composition	refractive index (lab-measured)
Bi12SiO20 (at 633 nm)	2.53
K (at 472 nm)	0.07
AgBr (at 476 nm)	2.33
LiNa5Mo9O30 (at 636.5 nm, least principal value)	1.8266
MgSO4(H2O) (at 589 nm, kieserite, greatest principal value, 298 K)	1.586
AgI (P63mc, at 589 nm, iodyrite, least principal value)	2.21
AgGaSe2 (I-42d, chalcopyrite, mid-infrared)	2.6
SiO2 (amorphous, fused silica, near infrared transmission peak)	1.43
Si (at 900 nm)	3.65
KH2PO4 (at 577 nm, tetragonal, in the basal plane, 473 K)	1.5034
MgTiO3 (R-3, at 589 nm, geikielite, greatest principal value)	2.31
Mg(BO2)2(H2O)3 (at 589 nm, pinnoite, in the basal plane)	1.565
FeSO4(H2O)5 (at 589 nm, siderotilate, triclinic)	1.536
As40S30Se30 (amorphous, film, at 632.8 nm, before light exposure, film under 100 nm thick)	2.74
InSb (F-43m, at 7000 nm, zincblende, approximate, near band-gap wavelength)	4.2
Mn3Al2Si3O12 (at 589 nm, spessartine)	1.799
InN (P63mc, wurtzite, near the band gap energy, 298 K)	2.9
CdCr2S4 (polycrystal, at 633 nm, hot-pressed)	3.57
YVO4 (I41/amd, at 808 nm, Nd-doped laser crystal, along c)	2.1858
GaSb (at 4500 nm)	3.834
AlSb (at wavelength near the band-gap wavelength, 298 K)	3.8
NaNO3 (at 589 nm, nitratine, along c, 293 K)	1.3369
NaNO3 (at 589 nm, rhombohedral, in the basal plane)	1.5874
MoS2 (P63/mmc, at 852 nm, 2H, in the basal plane)	4.336
Y3Al5O12 (Yb-doped laser crystal)	1.82
BeSO4(H2O)4 (at 752.5 nm, along c, 298 K)	1.4292
Al2Si2O5(OH)4 (at 589 nm, nacrite, single mean value for anisotropic crystal)	1.56
Zn (at 668 nm)	2.62
MnCa6(Be2OOH)2(Si3O10)2 (at 589 nm, harstigite, least principal value)	1.678
Rb2Mn(SO4)2(H2O)6 (at 535 nm, middle principal value, 298 K)	1.4831
TlBr0.40Cl0.60 (at 600 nm, mixed crystal, slightly inhomogeneous, 44.4 wt% TlBr, 298 K)	2.3294
C (Fd-3m, diamond, average over visible wavelengths)	2.42